Values from experiment

## Ca2MgSi2O7 (akermanite, tetragonal, 298 K)
Measured results
density: 2.938 g/cm³

## ReSi2 (295 K)
Measured results
density: 10.7 g/cm³

## Pd (face-centered cubic, 293 K)
Measured results
density: 12.023 g/cm³

## KAlSi3O8 (C2/m, orthoclase, natural gem, specific gravity)
Measured results
density: 2.56 g/cm³

## ZnS (F-43m, sphalerite, specific gravity of natural gem)
Measured results
density: 4.05 g/cm³

## BaCO3 (witherite, pigment, from specific gravity)
Measured results
density: 4.3 g/cm³

## SiO2 (cristobalite, made from quartz glass, reheated 2 h at 1600 C, 298 K)
Measured results
density: 2.326 g/cm³

## RbFe(SO4)2(H2O)12 (alum)
Measured results
density: 1.916 g/cm³

## Ni (commercially pure, annealed)
Measured results
density: 8.89 g/cm³

## Mg3Al2Si3O12 (Ia-3d, pyrope, garnet)
Measured results
density: 3.55 g/cm³

## NH4NO3 (solid, theoretical (crystal) density)
Measured results
density: 1.73 g/cm³

## NH4Fe(SO4)2(H2O)12 (298 K)
Measured results
density: 1.71 g/cm³

## Fe0.51Ni0.49 (50% Ni, taken as weight percent)
Measured results
density: 8.25 g/cm³

## Mg3AlBN4 (rhombohedral, directly measured density)
Measured results
density: 2.53 g/cm³

## CaSO4(H2O)2 (C2/c, gypsum)
Measured results
density: 2.3 g/cm³

## VCl3 (R-3)
Measured results
density: 2.87 g/cm³

## CuGaS2 (I-42d, gallite, chalcopyrite type, from X-ray cell)
Measured results
density: 4.37 g/cm³

## GdCl3 (hexagonal, 273 K)
Measured results
density: 4.52 g/cm³

## AlTh2 (I4/mcm, CuAl2 type (C16), calculated from measured cell)
Measured results
density: 9.63 g/cm³

## ZnS (Ag- or Cu-activated)
Measured results
density: 4.1 g/cm³

## Cu3LuSe3 (trigonal, Cu2Gd2/3Se2 type)
Measured results
density: 7.33 g/cm³

## Cd (P63/mmc, A3, 293 K)
Measured results
density: 8.641 g/cm³

## Cd (printed as specific gravity)
Measured results
density: 8.7 g/cm³

## K2Mg(MoO4)2(H2O)2 (powder, triclinic, X-ray density)
Measured results
density: 3.037 g/cm³

## Si3N4 (ceramic, fully dense, pressureless sintered after nitridation (NPS), 298 K)
Measured results
density: 3.2 g/cm³

## CsCdGdTe3 (orthorhombic, X-ray density)
Measured results
density: 5.829 g/cm³

## Cu2S (chalcocite, mineral, specific gravity)
Measured results
density: 5.6 g/cm³

## SiC (ceramic, hot isostatically pressed, Al-doped)
Measured results
density: 3.21 g/cm³

## Li2Mg2Si2S6
Measured results
density: 2.367 g/cm³

## CaCO3 (298 K)
Measured results
density: 2.7 g/cm³

## La4(GeS2O2)3 (trigonal, calculated from X-ray cell)
Measured results
density: 5.126 g/cm³

## MgHPO4(H2O)7 (C2/c, phosphorroesslerite, calculated from measured cell)
Measured results
density: 1.717 g/cm³